Values from experiment

- Rb2Sb2SO4F6 (relative to InSb, for Sb): isomer shift (experimental) -4.5 mm/s
- K3RuCl6 (relative to Ru metal, for Ru): isomer shift (experimental) -0.35 mm/s
- Fe0.89S (pyrrhotite, centre shift vs Fe, octahedral Fe2+, 23% component, for Fe, 285 K): isomer shift (experimental) 0.67 mm/s
- FeH3(PO4)2(H2O)2.5 (powder, relative to iron metal, for Fe, 300 K): isomer shift (experimental) 0.42 mm/s
- NH4SbF6 (relative to CaSnO3 source, for Sb, 4.2 K): isomer shift (experimental) 2.5 mm/s
- Fe2O3 (powder, ε, orthorhombic, against metallic iron; Fe4 site, for Fe, 298 K): isomer shift (experimental) 0.17 mm/s
- AuSb2 (against 197Au in Pt source, for Au): isomer shift (experimental) 2.3 mm/s
- Ru(NH3)5(N2)Cl2 (centre shift relative to Ru metal, for Ru, 4.2 K): isomer shift (experimental) -0.62 mm/s
- Cs2SnCl6 (relative to BaSnO3 source, for Sn, 80 K): isomer shift (experimental) 0.45 mm/s
- FeCr2O4 (spinel, centre shift vs Fe, tetrahedral Fe2+, for Fe, 298 K): isomer shift (experimental) 0.9 mm/s
- LiTaO3 (relative to 181W in single-crystal W source, for Ta, 298 K): isomer shift (experimental) -24 mm/s
- K3Fe(CN)6 (relative to stainless steel, for Fe): isomer shift (experimental) 0 mm/s
- CoGa1.7Fe0.3O4 (Fd-3m, polycrystal, spinel, B site, relative to Fe in Rh at 30 K, for Fe, 5 K): isomer shift (experimental) 0.24 mm/s
- Y3Fe5O12 (Ia-3d, garnet, a site, relative to stainless steel, for Fe): isomer shift (experimental) 0.6 mm/s
- Fe2F5(H2O)2 (relative to iron metal; Fe(III) site, FeF6, for Fe, 295 K): isomer shift (experimental) 0.44 mm/s
- FeS2 (Pa-3, pyrite, relative to stainless steel, for Fe): isomer shift (experimental) 0.42 mm/s
- Eu(OH)3 (powder, relative to Eu2O3, for Eu, 298 K): isomer shift (experimental) -0.55 mm/s
- Na2TeO3 (vs 125I/Cu source, for Te, 80 K): isomer shift (experimental) 0.22 mm/s
- FeZnF5(H2O)7 (relative to Fe metal, for Fe, 195 K): isomer shift (experimental) 0.48 mm/s
- TeCl2 (against 125I/Cu, at liquid nitrogen temperature, for Te): isomer shift (experimental) 1 mm/s
- KCeFe(CN)6 (relative to metallic iron, for Fe, 300 K): isomer shift (experimental) -0.12 mm/s
- CsIF6 (129I, relative to ZnTe, for I, 90 K): isomer shift (experimental) 2.5 mm/s
- FeS2 (Pa-3, pyrite, relative to alpha-Fe, natural sample, for Fe, 298 K): isomer shift (experimental) 0.3 mm/s
- RuO2 (relative to Ru metal, for Ru): isomer shift (experimental) -0.23 mm/s
- FePO4 (P3121, α, relative to α-iron, for Fe, 35 K): isomer shift (experimental) 0.36 mm/s
- FeC0.0683 (Fm-3m, austenite, vs alpha-Fe at room temperature; Fe with C only in second shell (ordered-model fit), for Fe): isomer shift (experimental) -0.018 mm/s
- Fe0.7Si0.3 (powder, bcc, relative to alpha-Fe at room temperature, average over hyperfine field distribution, for Fe, 298 K): isomer shift (experimental) 0.3 mm/s
- KI (127I, relative to I in ZnTe, for I, 4.2 K): isomer shift (experimental) 0.14 mm/s
- FeS (P-62c, troilite, relative to room-temperature α-Fe; natural troilite in H4 chondrite, for Fe, 298 K): isomer shift (experimental) 0.68 mm/s
- Pt0.03Ni0.97 (relative to 195Au/Pt source, for Pt): isomer shift (experimental) -1.6 mm/s
- FeSb2 (löllingite, centre shift vs Fe, octahedral Fe2+, for Fe, 298 K): isomer shift (experimental) 0.45 mm/s
- (Y0.70Ca0.30)Sr2Cu2.78Fe0.01(PO4)0.21O6.16 (Pmmm, polycrystal, vs metallic Fe at RT; species A, fourfold planar Cu(1) site, for Fe, 298 K): isomer shift (experimental) 0.11 mm/s